KMgCl3(H2O)6 (carnallite) by measurement -> unit cell a = 9.56 Å, b = 16.05 Å, c = 22.56 Å
Co3C by measurement -> unit cell a = 4.52 Å, b = 5.08 Å, c = 6.73 Å
Na2B12Br12(H2O)8 by measurement -> unit cell a = 9.42 Å, b = 16.46 Å, c = 10.24 Å
Tl4SnTe3 (tetragonal) by measurement -> unit cell a = 8.84 Å